Reported measurements

Task: give the experimental result for MoS2 (monolayer, 3d5/2, C 1s at 284.8 eV, on SiO2/Si, for Mo).
Answer: core-level binding energy 229.7 eV

Task: give the experimental result for InP (4d, relative to valence-band maximum, for In).
Answer: core-level binding energy 17.41 eV